Reported measurements

- V4O7 (fit above the metal-insulator transition): Curie-Weiss temperature (experimental) -20 K
- Co3B2O6 (Pnnm, polycrystal, kotoite): Curie-Weiss temperature (experimental) -63 K
- GdB4 (powder): Curie-Weiss temperature (experimental) -66 K
- Ti4O7 (Curie-Weiss fit above the transition up to 500 K, with temperature-independent term): Curie-Weiss temperature (experimental) -29 K
- LaFe4Sb12 (Im-3, filled skutterudite): Curie-Weiss temperature (experimental) 3 K
- KV3(SO4)2(OH)6 (jarosite): Curie-Weiss temperature (experimental) 52 K
- CeSb (Fm-3m, NaCl type): Curie-Weiss temperature (experimental) 8 K
- TbAl1.92Ni0.08: Curie-Weiss temperature (experimental) 102 K
- TbOs4P12 (Im-3, filled skutterudite): Curie-Weiss temperature (experimental) 3 K
- Ni3(Cr(CN)6)2(H2O)15 (polycrystal): Curie-Weiss temperature (experimental) 72 K
- NiO(OH) (γ, hydrated sample, NiO1.499 with 1.15 H2O, 77 to 290 K): Curie-Weiss temperature (experimental) 30 K
- CePd2Si (Pnma, Fe3C type): Curie-Weiss temperature (experimental) -11 K